Measured properties

- NiAs2 (rammelsbergite): density (lab-measured) 7.091 g/cm³
- Pb(OH)NO3 (orthorhombic): density (lab-measured) 5.93 g/cm³
- TlTbSe2 (monoclinic): density (lab-measured) 7.22 g/cm³
- Na8Eu2(Si2Se6)2 (monoclinic, calculated from X-ray cell): density (lab-measured) 3.908 g/cm³
- Mg0.85Al0.3Si0.85O3 (enstatite): density (lab-measured) 3.262 g/cm³
- K (Im-3m, bcc, solid just below melting point, approximate, 335 K): density (lab-measured) 0.85 g/cm³
- Sm: density (lab-measured) 7.504 g/cm³
- Ca4Fe2Si6O15(OH)6 (tungusite): density (lab-measured) 2.59 g/cm³